Reported measurements

According to lab measurements, Fe (α, 273 K) has a resistivity of 8.7 μΩ cm. In the laboratory, Fe3Si (BiF3 type (D03)) shows a resistivity of 130 μΩ cm. In the laboratory, Os (600 K) shows a resistivity of 22.6 μΩ cm. According to lab measurements, V3Ge (298 K) has a resistivity of 89 μΩ cm. According to lab measurements, Ni (Fm-3m, fcc, 273 K) has a resistivity of 6.25 μΩ cm. According to lab measurements, Pt0.826Rh0.174 (polycrystal, annealed wire, 293 K) has a resistivity of 18.8 μΩ cm. According to lab measurements, Rh (wrought metal, 293 K) has a resistivity of 4.5 μΩ cm. In the laboratory, W (film, CVD film) shows a resistivity of 10.2 μΩ cm.